Laboratory data

Ba (ideal, residual resistivity subtracted, 80 K) was studied experimentally, and its resistivity equals 7.8 μΩ cm.
Pm (polycrystal, 573 K) was studied experimentally, and its resistivity equals 89 μΩ cm.
As measured, Al (bulk) is found to have a resistivity of 2.73 μΩ cm.
Ta (Im-3m, bcc, 90 K) was studied experimentally, and its resistivity equals 3.5 μΩ cm.
Cu0.6261Pd0.3739 (300 K) was studied experimentally, and its resistivity equals 27.86 μΩ cm.
MoO2 (300 K) was studied experimentally, and its resistivity equals 200 μΩ cm.
Cu (Fm-3m, fcc, 293 K) was studied experimentally, and its resistivity equals 1.71 μΩ cm.
Pt (near 273 K (temperature printed as 237 K)) was studied experimentally, and its resistivity equals 9.82 μΩ cm.
As measured, V (300 K) is found to have a resistivity of 20.21 μΩ cm.
Li (298 K) was studied experimentally, and its resistivity equals 9.09 μΩ cm.
As measured, Cd (hcp, 293 K) is found to have a resistivity of 7.7 μΩ cm.
In (solid at melting point, 427 K) was studied experimentally, and its resistivity equals 15.2 μΩ cm.